- SnI4: melting point (lab-measured) 143.5 °C
- SOF4: melting point (lab-measured) -99.6 °C
- PbF2: melting point (lab-measured) 850 °C
- Mo3Ir: melting point (lab-measured) 2110 °C
- Li2SO4: melting point (lab-measured) 858 °C
- ZrC (fcc): melting point (lab-measured) 3550 °C
- SiO2 (α-cristobalite, cubic): melting point (lab-measured) 1713 °C
- Ca(NO3)2(H2O)4 (modification I): melting point (lab-measured) 39.7 °C
- RaCl2 (monoclinic): melting point (lab-measured) 1000 °C
- Cu(NO3)2: melting point (lab-measured) 256 °C
- YMg (incongruent (peritectic decomposition)): melting point (lab-measured) 934 °C
- Ca2Pb: melting point (lab-measured) 1150 °C
- PbS (Fm-3m, halite): melting point (lab-measured) 1119 °C
- RbPO3: melting point (lab-measured) 810 °C
- Zr: melting point (lab-measured) 1853 °C
- DySnSe2 (incongruent): melting point (lab-measured) 880 °C
- Ca4V2O9: melting point (lab-measured) 1250 °C
- NaF: melting point (lab-measured) 997 °C
- Li0.65Mn0.35Br1.35 (melting minimum of solid solution, composition approximate): melting point (lab-measured) 539 °C
- SrHCl (PbClF type): melting point (lab-measured) 840 °C
- NaCl(H2O)2 (hydrohalite, incongruent, to NaCl and saturated solution): melting point (lab-measured) 0.1 °C
- Li7Pb2: melting point (lab-measured) 726 °C
- CaAl2Si2O8 (anorthite, triclinic): melting point (lab-measured) 1551 °C
- WO3: melting point (lab-measured) 1473 °C
- Li2CrO4: melting point (lab-measured) 495 °C
- Rh0.202Ni0.798: melting point (lab-measured) 1490 °C
- Na2WO4: melting point (lab-measured) 700 °C
- CsUF5: melting point (lab-measured) 730 °C
- Cu3Si: melting point (lab-measured) 859 °C
- ZrO2 (cubic, stabilised with CaO): melting point (lab-measured) 2677 °C
- LaI3: melting point (lab-measured) 779 °C
- KF: melting point (lab-measured) 846 °C